Values from experiment

Task: give the experimental result for Am (hexagonal).
Answer: unit cell a = 3.462 Å, c = 11.223 Å

Task: give the experimental result for DyOBr (P4/nmm, PbFCl type).
Answer: unit cell a = 3.867 Å, c = 8.219 Å

Q: What unit cell has been measured for La0.9Sr0.1Ga0.8Mg0.2O2.85 (R3c)?
A: a = 5.574 Å, c = 13.619 Å.

Q: What unit cell has been measured for Mg(OH)2 (P-3m1, CdI2 type)?
A: a = 3.148 Å, c = 4.779 Å.

Q: What unit cell has been measured for AmCl3 (hexagonal)?
A: a = 7.382 Å, c = 4.214 Å.

Q: What unit cell has been measured for Ba2Fe30O46 (R-3m, X-type)?
A: c = 84.11 Å.

Task: give the experimental result for LaGaO3 (298 K).
Answer: unit cell a = 5.485 Å, b = 5.521 Å, c = 7.771 Å

Task: give the experimental result for FeF2 (tP6).
Answer: unit cell a = 4.7 Å

Task: give the experimental result for Be(OH)2 (C31 type).
Answer: unit cell a = 4.61 Å, b = 7.02 Å, c = 4.53 Å

Task: give the experimental result for Al3FeSi2 (I4/mcm, tetragonal, Ga5Pd type).
Answer: unit cell a = 6.07 Å, c = 9.5 Å

Task: give the experimental result for Mn0.97CoGe1.03 (P63/mmc, powder, Ni2In type, 298 K).
Answer: unit cell a = 4.064 Å, c = 5.29 Å

Q: What unit cell has been measured for RuNb (P4/mmm, β' martensite, tetragonal, intermediate-temperature phase)?
A: a = 3.106 Å.